formula & method & bulk modulus [GPa] \\
\hline
ZrC (polycrystal, cubic, polycrystal average from single-crystal data, 293 K) & experiment & 223 \\
Pt (Fm-3m, fcc, annealed, 298 K) & experiment & 276 \\
HNO3 (solid) & experiment & 7.1 \\
GaN (hexagonal, derived from measured elastic constants) & experiment & 210 \\
InAs & experiment & 60 \\
LaAs & experiment & 92 \\
MgSiO3 (perovskite, adiabatic, aggregate average) & experiment & 253 \\
NiCl2 & experiment & 25.3 \\
KF (cubic, derived from single-crystal elastic constants, 140 K) & experiment & 34.2 \\
Mg2Ca (P63/mmc, Voigt average from measured stiffnesses) & experiment & 31.4 \\
SiO2 (P42/mnm, powder, stishovite, isothermal, assumed K' = 5.0) & experiment & 281 \\
Ho2O3 (Ia-3, cubic C-type, with pressure derivative 4.8) & experiment & 206 \\